Reported measurements

[measured] Co (approximate): melting point = 1768 K